Measured properties

In the laboratory, PbS (300 K) shows a band gap of 0.39 eV. According to lab measurements, As2Se3 (crystalline) has a band gap of 2.1 eV.